Q: What density has been measured for RhO2 (P42/mnm)?
A: 7.19 g/cm³.

Q: What density has been measured for Cu5FeS4 (low bornite, orthorhombic, X-ray density)?
A: 5.03 g/cm³.

Q: What density has been measured for AlPO4?
A: 2.57 g/cm³.

Task: give the experimental result for Cu3TmS3 (P-3, trigonal).
Answer: density 6.3 g/cm³

Task: give the experimental result for LaCl3(H2O)7.
Answer: density 2.23 g/cm³

Q: What density has been measured for AgTe (orthorhombic)?
A: 7.61 g/cm³.

Q: What density has been measured for Tl4PbSe3 (tetragonal, experimental density)?
A: 9.05 g/cm³.

Task: give the experimental result for BN (hexagonal).
Answer: density 2.29 g/cm³

Task: give the experimental result for Mn(OH)2 (P-3m1, pyrochroite, calculated from X-ray cell).
Answer: density 3.274 g/cm³

Task: give the experimental result for NbPS (Immm, powder).
Answer: density 5.29 g/cm³

Q: What density has been measured for CoSO4 (Cmcm, powder, low-temperature orthorhombic, NiSO4 type, 298 K)?
A: 3.87 g/cm³.

Task: give the experimental result for NiSO4(H2O)6 (P41212, α).
Answer: density 2.0742 g/cm³